Measured properties

## Nb0.95Y0.05B2.5 (non-stoichiometric, Y-substituted)
Measured results
superconducting temperature: 9 K

## Hf0.5Zr0.5V2 (Laves)
Measured results
superconducting temperature: 10.1 K

## Tl2Ba2Ca2Cu3O10 (oxygen-deficient, O10-y)
Measured results
superconducting temperature: 120 K

## FeSe
Measured results
superconducting temperature: 8 K

## Sr0.86Nd0.14CuO2 (infinite-layer, electron-doped)
Measured results
superconducting temperature: 40 K

## Nb (approximate, rounded value)
Measured results
superconducting temperature: 9 K

## YBa2Cu3O7 (film, oxygen 7-δ, near optimal doping, on LaAlO3)
Measured results
superconducting temperature: 89.5 K

## HgBa2CaCu2O6 (Hg1212, underdoped)
Measured results
superconducting temperature: 103 K

## Nd1.85Ce0.15CuO4
Measured results
superconducting temperature: 25 K

## BaPt3AuGe12 (filled skutterudite, in 2 mT field)
Measured results
superconducting temperature: 7 K

## Fe0.05Ni0.05Zr0.9
Measured results
superconducting temperature: 3.9 K

## NdMo6S8 (upper end (onset) of transition range, zero pressure)
Measured results
superconducting temperature: 3.32 K

## Ta0.05V0.95 (Im-3m, A2)
Measured results
superconducting temperature: 4.3 K

## Gd0.9Th0.1OFeAs (approximate Th content)
Measured results
superconducting temperature: 55 K

## YBa2Cu3O7 (Pmmm, 123-O, highest value for this oxide)
Measured results
superconducting temperature: 90 K

## SrTiO3 (1.5e+20 carriers per cm³, Nb-doped, maximum Tc, approximate)
Measured results
superconducting temperature: 0.7 K

## Ti0.1Zr0.4Nb0.5 (cold-worked and annealed at 700 C)
Measured results
superconducting temperature: 10.07 K

## Ti (iodide titanium, 99.99%)
Measured results
superconducting temperature: 0.387 K

## RuSr2GdCu2O8
Measured results
superconducting temperature: 50 K

## Gd0.11TaS2(H2O)2
Measured results
superconducting temperature: 2.1 K

## YBa2(Cu0.91Fe0.09)3O7.1 (measured at 5 Oe)
Measured results
superconducting temperature: 70 K

## SmFeAsO0.7F0.3 (P4/nmm, powder)
Measured results
superconducting temperature: 30 K

## HfMo2 (hP24)
Measured results
superconducting temperature: 0.05 K

## YBa2Cu3O6.88
Measured results
superconducting temperature: 87.9 K

## BaFe1.85Co0.15As2
Measured results
superconducting temperature: 25 K

## HoNi2B2C (I4/mmm, LuNi2B2C type)
Measured results
superconducting temperature: 8.5 K

## Ti0.6Mo0.4 (Im-3m, bcc (β))
Measured results
superconducting temperature: 2.8 K

## Ag4Ge (P63/mmc, A3)
Measured results
superconducting temperature: 0.85 K

## Ba0.625K0.375BiO3 (Pm-3m, cubic perovskite)
Measured results
superconducting temperature: 30 K

## Bi3Rh (β, like Bi3Ni, orthorhombic)
Measured results
superconducting temperature: 3.2 K

## AsNi0.25Pd0.75 (Pa-3, C2)
Measured results
superconducting temperature: 1.34 K

## Cr0.9Ir0.1 (Pm-3n, A15)
Measured results
superconducting temperature: 0.78 K